Experimental results

Si (with HfO2) by measurement -> size of the conduction band offset 1.7 eV
Pr2O3 (with Si, Pr2O3's edge is higher) by measurement -> size of the conduction band offset 1.1 eV